Measured properties

Q: What Vickers hardness has been measured for Nb0.928Rh0.072 (300 K)?
A: 254 kgf/mm².

Q: What Vickers hardness has been measured for Th (99.95% pure)?
A: 38 kgf/mm².

Q: What Vickers hardness has been measured for Ag1.1Hg0.9 (P63/mmc, schachnerite, 100 g load)?
A: 148 kgf/mm².

Q: What Vickers hardness has been measured for MgAl2O4 (1073 K)?
A: 1050 kgf/mm².